Measured properties

Task: give the experimental result for Ni81.4P18.6 (amorphous).
Answer: density 8 g/cm³

Task: give the experimental result for TiO2 (P42/mnm, rutile, specific gravity).
Answer: density 4.2 g/cm³

Q: What density has been measured for Fe40Ni38Mo4B18 (amorphous)?
A: 7.9 g/cm³.

Q: What density has been measured for Cu1.79S (digenite, deformed fluorite, cubic, X-ray density, Cu-rich side, 298 K)?
A: 5.605 g/cm³.

Q: What density has been measured for SrSe (Fm-3m, rock-salt, calculated density)?
A: 4.53 g/cm³.

Q: What density has been measured for WOF4 (C2/m, monoclinic)?
A: 5.13 g/cm³.

Q: What density has been measured for CaAl4O7 (monoclinic, theoretical (full) density)?
A: 2.9 g/cm³.

Task: give the experimental result for NiSO4(H2O)6 (C2/c, nickelhexahydrite, monoclinic, calculated from X-ray cell).
Answer: density 2.07 g/cm³

Task: give the experimental result for CuSCN.
Answer: density 2.846 g/cm³

Task: give the experimental result for H0.5Al0.5(UO2)2(AsO4)2(H2O)20 (arsenuranospathite I).
Answer: density 2.54 g/cm³

Task: give the experimental result for Fe0.903S (pyrrhotite, natural crystal, initial density of shock sample).
Answer: density 4.59 g/cm³

Task: give the experimental result for CsEuGeS4 (orthorhombic, X-ray density).
Answer: density 4.173 g/cm³